Al2O3 (trigonal, 298 K) was studied experimentally, and its elastic constant C12 equals 160 GPa.

KAlSi3O8 (microcline, 298 K) was studied experimentally, and its elastic constant C12 equals 43.8 GPa.

ZrC (298 K) was studied experimentally, and its elastic constant C12 equals 98.7 GPa.

As measured, Th (Fm-3m, fcc, 300 K) is found to have an elastic constant C12 of 48.9 GPa.

RbI (180 K) was studied experimentally, and its elastic constant C12 equals 3.35 GPa.

As measured, CsBr (Pm-3m, CsCl type, 286 K) is found to have an elastic constant C12 of 8.27 GPa.

Ge (298 K) was studied experimentally, and its elastic constant C12 equals 49 GPa.

CdTe (F-43m, zincblende, 77 K) was studied experimentally, and its elastic constant C12 equals 39.3 GPa.

Al (fcc, 298 K) was studied experimentally, and its elastic constant C12 equals 62 GPa.

As measured, AlN (P63mc, wurtzite) is found to have an elastic constant C12 of 145 GPa.

KI (Fm-3m, NaCl structure, adiabatic, 298 K) was studied experimentally, and its elastic constant C12 equals 4.5 GPa.

As measured, KI (Fm-3m, rocksalt) is found to have an elastic constant C12 of 4.3 GPa.